Laboratory data

By experiment, one obtains for CrOF3 (for Cr, 298 K) an effective paramagnetic moment of 1.82 μB.
By experiment, one obtains for Co0.5Ga0.5 (per Co atom on Ga site, slow-cooled, for Co) an effective paramagnetic moment of 4.9 μB.
By experiment, one obtains for VBr2 (P-3m1, CdI2 type, for V) an effective paramagnetic moment of 4.07 μB.
Measurements on Cs2OsBr6 (for Os, 300 K) yield an effective paramagnetic moment of 1.76 μB.